The bandgap is 2.7 eV for Cd₃PCl₃ and 2.58 eV for Rb₂CdP₂Se₆.